Laboratory data

[lab-measured] ZnS (F-43m, zincblende): Debye temperature = 315 K
[lab-measured] W (Im-3m, bcc): Debye temperature = 405 K
[lab-measured] C (Fd-3m, diamond, 298 K): Debye temperature = 1874 K
[lab-measured] Cd2Re2O7: Debye temperature = 458 K